## MgFe2O4 (Fd-3m, ceramic, spinel, quenched from 900 C, 0 K)
Lab-measured results
saturation moment per atom: 0.26 μB

## Rh2MnSn (Fm-3m, L2_1)
Lab-measured results
saturation moment per atom: 0.78 μB

## Ni0.74Ti0.24Fe2.02O4 (Fd-3m, spinel, 10 K)
Lab-measured results
saturation moment per atom: 0.21 μB

## Sm2Fe17N3 (approximate value, 298 K)
Lab-measured results
saturation moment per atom: 1.6 μB

## Li0.5Fe2Cr0.5O4 (spinel, 0 K)
Lab-measured results
saturation moment per atom: 0.23 μB

## Fe3Si (Fm-3m, D0_3, bulk, prepared at 800 C, 6.5 K)
Lab-measured results
saturation moment per atom: 1.3 μB

## La0.7Sr0.3Mn0.85Nb0.15O3
Lab-measured results
saturation moment per atom: 0.52 μB

## Tb (α, at ~0 K, along b)
Lab-measured results
saturation moment per atom: 9.3 μB

## Mg1.2Fe1.6Ti0.2O4 (Fd-3m, polycrystal, spinel, quenched from 1200 C)
Lab-measured results
saturation moment per atom: 0.29 μB

## Ni (from saturation polarisation, 298 K)
Lab-measured results
saturation moment per atom: 0.6 μB

## Co2MnGe (Heusler)
Lab-measured results
saturation moment per atom: 1.3 μB

## CrBe12 (I4/mmm, Mn12Th type)
Lab-measured results
saturation moment per atom: 0.023 μB

## Ni0.958Mo0.042
Lab-measured results
saturation moment per atom: 0.37 μB

## Co2Cr0.6Fe0.4Al (low temperature compared to Tc)
Lab-measured results
saturation moment per atom: 0.88 μB

## ErFe10Si2 (I4/mmm, ThMn12 type, 293 K)
Lab-measured results
saturation moment per atom: 0.94 μB

## YCo12B6 (at 2 T, 4 K)
Lab-measured results
saturation moment per atom: 0.28 μB